As measured, BiBr3 (β, AlCl3 type, phase stable above 158 C, for Bi-Br) is found to have a bond length of 2.82 Å. ZnF2(Pb5(CrO4)3SiO4)2 (P-1, hemihedrite, Cr(1)-O(2), for Cr-O) was studied experimentally, and its bond length equals 1.68 Å. As measured, Li0.11MgZn1.89 (P63/mmc, 14-layer Laves phase, average, for Mg-Mg) is found to have a bond length of 3.2 Å. As measured, Nb3Al (Pm-3n, A15, for Nb-Nb) is found to have a bond length of 2.592 Å. As measured, SbI3 (trigonal, for Sb-I) is found to have a bond length of 2.87 Å. LaAs (Fm-3m, NaCl type (B1), for La-As) was studied experimentally, and its bond length equals 3.068 Å. As measured, Bi4Cu4S9 (Pnma, mean, four-coordinated Cu, for Cu-S) is found to have a bond length of 2.36 Å. As measured, Th(NO3)4(H2O)5 (Fdd2, orthorhombic, shortest Th-O, to water oxygen O(1), for Th-O) is found to have a bond length of 2.41 Å. CsH2PO3(H3PO3) (α, mean over the coordination polyhedron, for Cs-O) was studied experimentally, and its bond length equals 3.217 Å. Ti2O3 (R-3c, corundum type, metal-metal distance across shared octahedral face, for Ti-Ti) was studied experimentally, and its bond length equals 2.579 Å. As measured, TbP (Fm-3m, NaCl type (B1), for Tb-P) is found to have a bond length of 2.838 Å. Na6Au2O6 (P42/mnm, for Au-O) was studied experimentally, and its bond length equals 1.995 Å.